According to lab measurements, Fe (γ, dilute solid solution, for Co, 1373 K) has a diffusion coefficient of 3.4e-12 cm²/s.
In the laboratory, La0.90Sr0.10MnO3 (tracer D*, 1 atm O2, for O, 1273 K) shows a diffusion coefficient of 4.78e-12 cm²/s.
According to lab measurements, Si (some tabulated values extrapolated from lower temperatures, for Ga, 1473 K) has a diffusion coefficient of 3.5e-12 cm²/s.
According to lab measurements, Ag0.665Au0.134Pd0.204 (ternary interdiffusion coefficient, direct term, Ag as dependent component, for Pd, 1048 K) has a diffusion coefficient of 4.16e-11 cm²/s.
In the laboratory, Cu0.775Zn0.225 (intrinsic coefficient in a concentration gradient, from Darken analysis, not tracer, for Zn, 1058 K) shows a diffusion coefficient of 5.1e-09 cm²/s.
In the laboratory, Zn0.181Cd0.044Ag0.775 (fcc, main ternary interdiffusion coefficient, Ag solvent-fixed frame, for Cd, 873 K) shows a diffusion coefficient of 2.1e-10 cm²/s.
In the laboratory, Si (interstitial Fe0 component only, depth profile, for Fe, 703 K) shows a diffusion coefficient of 5.6e-09 cm²/s.
According to lab measurements, Ni0.8Fe0.2O (wüstite, in air, for Fe, 1593 K) has a diffusion coefficient of 1.5e-08 cm²/s.